Reported measurements

| compound | bond length [Å], experimental |
|---|---|
| ZnF2 (rutile type, the four equal bonds of the octahedron, for Zn-F) | 2 |
| Pd(CN)2(NH3)2 (P21/c, cis, monoclinic, mean, for Pd-N) | 2.1 |
| MnCr2S4 (Fd-3m, spinel, for Cr-S) | 2.4 |
| MnO2 (P42/mnm, rutile, mean over the octahedron, for Mn-O) | 1.9 |
| Cs2PbCu(NO2)6 (α, mean, dynamically averaged Jahn-Teller distortion, for Cu-N, 400 K) | 2.2 |
| Mg2GeO4 (Pnma, olivine type, T-O(1) bond, shortest in tetrahedron, for Ge-O) | 1.7 |
| Na2(HSO4)2(H2SO4) (mean, unprotonated O, H2SO4 tetrahedra, for S-O) | 1.4 |
| HfN (Fm-3m, NaCl type (B1), for Hf-N) | 2.3 |
| Gd2O3 (cubic, Mn2O3 type, for Gd-O) | 2.3 |
| Ca2P2O7(H2O)2 (terminal O, mean of six, for P-O) | 1.5 |
| La2SiO5 (X1, monoclinic, shortest, La1 site (nine-coordinated), for La-O) | 2.4 |
| EuB6 (Pm-3m, between B6 octahedra, for B-B) | 1.7 |